compound & method & elastic constant C11 [GPa] \\
\hline
Ni (Fm-3m, fcc) & experiment & 245 \\
Fe0.95O (wustite) & experiment & 218 \\
SiO2 (quartz) & experiment & 86.8 \\
Cu3Au (fcc, ordered) & experiment & 190.7 \\
NaCl (halite, 800 K) & experiment & 29.72 \\
SiO2 (α quartz, constant electric field) & experiment & 86.7 \\
HgTe (cubic, 290 K) & experiment & 54.8 \\
V (Im-3m, bcc, 298 K) & experiment & 230.9 \\